Values from experiment

| composition | density [g/cm³], lab-measured |
|---|---|
| Ni (film, electrodeposited, Watts bath, as deposited) | 8.9 |
| Ca2MgSi2O7 (P-421m, åkermanite) | 3 |
| Ca5(PO4)3Cl (chlorapatite, 298 K) | 3.2 |
| SrFe0.5Os0.5O3 (perovskite, from unit-cell volume) | 7.1 |
| K (195 K) | 0.88 |
| GeI4 | 4.3 |
| BN (hexagonal, 293 K) | 2.3 |
| Pb2As2S5 (dufrénoysite) | 5.5 |